Laboratory data

formula & method & magnetic order \\
\hline
Cu2MnSn (Heusler) & experiment & ferromagnetic \\
CoCr2O4 (ferrimagnetic spiral) & experiment & ferrimagnetic \\
EuC6 (stage-1 graphite intercalation compound, zero field, frustrated triangular in-plane spins) & experiment & antiferromagnetic \\
GdCl3 (LaCl3 type) & experiment & ferromagnetic \\
YFeO3 (perovskite, with weak ferromagnetism, probably canted) & experiment & antiferromagnetic \\
Nd3Co10Ni3B2 & experiment & ferromagnetic \\
MnF2 (tetragonal, rutile-related) & experiment & antiferromagnetic \\
V2O3 (C2/c, monoclinic I2/a) & experiment & antiferromagnetic \\
Mn3GaN (antiperovskite, noncollinear) & experiment & antiferromagnetic \\
Fe0.35NbS2 (zigzag, k = (0.25, 0.5, 0)) & experiment & antiferromagnetic \\
FePt3 (film, chemically disordered, disordered by ion irradiation) & experiment & ferromagnetic \\
GdCo4B4 & experiment & antiferromagnetic \\